Reported measurements

When AlP (to NiAs-type structure) is measured, the transition pressure is 9.5 GPa. When HgSe (Fm-3m, NaCl, to Cmcm, on pressure increase, 298 K) is measured, the transition pressure is 25 GPa. Researchers measured Ge (FCC, first shock transition threshold) and found that its transition pressure is 14 GPa. When Sn (I41/amd, β (β-Sn type), to γ, tI2 Pa type) is measured, the transition pressure is 9.2 GPa. When Ca (Pm-3m, simple cubic (Ca-III), to Ca-IV) is measured, the transition pressure is 113 GPa. When Cs is measured, the transition pressure is 72 GPa. When CaF2 (Fm-3m, fluorite, to orthorhombic PbCl2 type) is measured, the transition pressure is 9.5 GPa. When ZnS (sphalerite or wurtzite to halite structure, 298 K) is measured, the transition pressure is 16.2 GPa. When GaP is measured, the transition pressure is 23.3 GPa. When CaCO3 (CaCO3-II, to CaCO3-III, read from phase boundary, 400 K) is measured, the transition pressure is 2.6 GPa. When Tm (P63/mmc, polycrystal, hcp, to alpha-Sm type) is measured, the transition pressure is 17 GPa. When Se (Se-V, β-Po type, to bcc Se-VI) is measured, the transition pressure is 140 GPa. When Te (Te IV, beta-Po type rh(1), to bcc Te V, 298 K) is measured, the transition pressure is 27 GPa. When CdGa2Se4 (defect chalcopyrite, to disordered rock-salt structure) is measured, the transition pressure is 21 GPa. Researchers measured ThSb (Fm-3m, NaCl type, to CsCl type) and found that its transition pressure is 9 GPa. Researchers measured Ba (bcc, to hcp, 298 K) and found that its transition pressure is 5.5 GPa.